Laboratory data

- NaNH4SeO4(H2O)2 (173 K): spontaneous polarisation (lab-measured) 0.48 μC/cm²
- LiTaO3 (trigonal, along c, 298 K): spontaneous polarisation (lab-measured) 50 μC/cm²
- Na0.47Bi0.47Ba0.06TiO3 (film, approximate, polycrystalline porous film on Pt/TiO2/SiO2/Si): spontaneous polarisation (lab-measured) 30 μC/cm²
- BaTiO3 (P4mm, tetragonal, just below the Curie point, along c, 393 K): spontaneous polarisation (lab-measured) 18 μC/cm²
- YMnO3 (hexagonal, approximate): spontaneous polarisation (lab-measured) 6 μC/cm²
- CaMn7O12 (R-3, rhombohedral, maximum, magnetically induced, along c): spontaneous polarisation (lab-measured) 0.287 μC/cm²
- GdFeO3 (Pnma, orthorhombic Pbnm perovskite, spin-induced, zero magnetic field, approximate, 2 K): spontaneous polarisation (lab-measured) 0.12 μC/cm²
- YMnO3: spontaneous polarisation (lab-measured) 5.6 μC/cm²
- K4Sr21Nb54O158 (tetragonal tungsten bronze, along c, 295 K): spontaneous polarisation (lab-measured) 24 μC/cm²
- Nd0.45Y0.55MnO3 (low temperature, zero magnetic field, along c): spontaneous polarisation (lab-measured) 0.0119 μC/cm²
- KH2PO4 (along [001]): spontaneous polarisation (lab-measured) 5 μC/cm²
- BaTiO3 (tetragonal perovskite, along c, 298 K): spontaneous polarisation (lab-measured) 26 μC/cm²
- KH2PO4: spontaneous polarisation (lab-measured) 5.333 μC/cm²
- Pb0.9375La0.0625(Zr0.6Ti0.4)0.984375O3 (ceramic, rhombohedral perovskite, PLZT 6.25/60/40): spontaneous polarisation (lab-measured) 49 μC/cm²
- LiNbO3 (R3c, LiNbO3 type, congruent composition, earlier measurement, along c): spontaneous polarisation (lab-measured) 71 μC/cm²
- Ba0.4Sr0.6Nb2O6 (tungsten bronze): spontaneous polarisation (lab-measured) 32 μC/cm²
- PbZn0.3033Nb0.6067Ti0.09O3 (rhombohedral perovskite, 298 K): spontaneous polarisation (lab-measured) 52 μC/cm²
- Cd2Nb2O7 (88 K): spontaneous polarisation (lab-measured) 6 μC/cm²
- BiMnO3 (polycrystal, 87 K): spontaneous polarisation (lab-measured) 0.12 μC/cm²
- Pb5Ge3O11 (298 K): spontaneous polarisation (lab-measured) 4.6 μC/cm²
- SbSI (273 K): spontaneous polarisation (lab-measured) 22 μC/cm²
- Co3B7O13I (boracite): spontaneous polarisation (lab-measured) 1.5 μC/cm²
- Cd2Nb2O6S (pyrochlore type, approximate): spontaneous polarisation (lab-measured) 2 μC/cm²
- Ag0.938Li0.062NbO3 (rhombohedral, saturation value, pseudocubic polar axis, approximate, along [111]): spontaneous polarisation (lab-measured) 40 μC/cm²